Reported measurements

Task: give the experimental result for GaP (approximate, direct absorption edge, electroabsorption, 77 K).
Answer: smallest direct gap 2.84 eV

Q: What smallest direct gap has been measured for GaP (F-43m, zincblende, 300 K)?
A: 2.79 eV.

Q: What smallest direct gap has been measured for SbSI (E perpendicular to c, absorption edge, in the basal plane)?
A: 1.97 eV.

Task: give the experimental result for RuS2.
Answer: smallest direct gap 1.85 eV

Q: What smallest direct gap has been measured for HgGa2Se4 (I-4, thiogallate, optical, 300 K)?
A: 1.95 eV.

Task: give the experimental result for Cu2ZnSiSe4 (Pmn21, wurtz-stannite, 300 K).
Answer: smallest direct gap 2.35 eV

Task: give the experimental result for Cu3N (film, direct Tauc gap, N-rich film sputtered in N2+Ar at 5.0 Pa, surface oxidised, transmission).
Answer: smallest direct gap 1.9 eV

Q: What smallest direct gap has been measured for Mn2V2O7 (film, UV-visible absorption)?
A: 1.75 eV.

Task: give the experimental result for GaSe (P-6m2, ε, optical absorption).
Answer: smallest direct gap 2.03 eV

Task: give the experimental result for AlAs (F-43m, zincblende, 300 K).
Answer: smallest direct gap 2.95 eV

Task: give the experimental result for CrSi2 (optical absorption).
Answer: smallest direct gap 0.67 eV

Q: What smallest direct gap has been measured for Cu3N (film, direct Tauc gap, N-rich film sputtered in N2+Ar at 3.5 Pa, surface oxidised, transmission)?
A: 1.77 eV.

Q: What smallest direct gap has been measured for ZnIn2Se4 (I-4, thiogallate, optical, 300 K)?
A: 1.82 eV.

Task: give the experimental result for CdSiP2 (I-42d, chalcopyrite, A, B, C transitions unresolved, electroreflectance, 300 K).
Answer: smallest direct gap 2.75 eV

Q: What smallest direct gap has been measured for As2S3 (orpiment, light polarised E parallel to c, optical absorption, along c)?
A: 2.74 eV.

Task: give the experimental result for FeSi2 (Cmce, β, n-type, extrapolated to 0 K, photoconductivity, 0 K).
Answer: smallest direct gap 0.89 eV

Q: What smallest direct gap has been measured for ZnIn2Se4?
A: 2.0 eV.

Q: What smallest direct gap has been measured for GaP0.8As0.2 (polycrystal, 1e+17 carriers per cm³, electroreflectance, 300 K)?
A: 2.44 eV.

Q: What smallest direct gap has been measured for PtSb2?
A: 0.4 eV.

Task: give the experimental result for ZnFe2O4 (Fd-3m, ceramic, spinel, optical, partially inverted spinel, diffuse reflectance).
Answer: smallest direct gap 2.33 eV

Q: What smallest direct gap has been measured for GaAs0.295P0.705 (film, n~1e17 cm-3, optical, 77 K)?
A: 2.44 eV.

Q: What smallest direct gap has been measured for GaP (approximate)?
A: 2.74 eV.

Task: give the experimental result for Al0.532In0.468P (composition lattice-matched to GaAs, 298 K).
Answer: smallest direct gap 2.53 eV

Q: What smallest direct gap has been measured for AgCl (direct transition at zone centre)?
A: 5.15 eV.